Q: What elastic constant C22 has been measured for SrCO3 (strontianite (aragonite type), 298 K)?
A: 106 GPa.

Q: What elastic constant C22 has been measured for BaSO4 (barite, 298 K)?
A: 84 GPa.

Q: What elastic constant C22 has been measured for KMg3AlSi3O10(OH)2 (phlogopite)?
A: 179 GPa.

Q: What elastic constant C22 has been measured for MgSiO3 (perovskite (orthorhombic), 298 K)?
A: 525 GPa.

Task: give the experimental result for NaMgF3 (orthorhombic perovskite, 298 K).
Answer: elastic constant C22 147 GPa

Task: give the experimental result for U (orthorhombic, adiabatic, 298 K).
Answer: elastic constant C22 199 GPa

Q: What elastic constant C22 has been measured for MgSiO3 (protoenstatite, 298 K)?
A: 152 GPa.

Task: give the experimental result for BaMgF4 (293 K).
Answer: elastic constant C22 81 GPa